Ag1.64Te (298 K) by measurement -> standard entropy 32 cal/(mol K)
Fe3O4 (298 K) by measurement -> standard entropy 34.72 cal/(mol K)